Values from experiment

Co2TiGa | experimental | magnetic order ferromagnetic
Tb0.9Y0.1Co3B2 (canted) | experimental | magnetic order ferrimagnetic
Sr2MnMoO6 (double perovskite) | experimental | magnetic order antiferromagnetic
Mn3O(SeO3)3 (C2/m, powder) | experimental | magnetic order antiferromagnetic
Ni55.4Mn20Ga24.6 (martensite) | experimental | magnetic order ferromagnetic
Pt3Fe (ordered stoichiometric alloy) | experimental | magnetic order antiferromagnetic
Co81.5Mo9.5Zr9.0 (amorphous) | experimental | magnetic order ferromagnetic
MnTe (hexagonal layered magnetic-ion lattice) | experimental | magnetic order antiferromagnetic
Sr2Mn3Sb2O2 | experimental | magnetic order antiferromagnetic
Eu (spiral) | experimental | magnetic order antiferromagnetic
UO2 (Fm-3m, type I, first-order transition) | experimental | magnetic order antiferromagnetic
CuMg0.5Mn1.5O4 (spinel) | experimental | magnetic order ferromagnetic
Ca2Fe2O5 (Gx-type) | experimental | magnetic order antiferromagnetic
La2CuO4 (undoped) | experimental | magnetic order antiferromagnetic
Mn3GaN (perovskite, triangular spin arrangement in (111)) | experimental | magnetic order antiferromagnetic
EuTi0.95Nb0.05O3 (film) | experimental | magnetic order ferromagnetic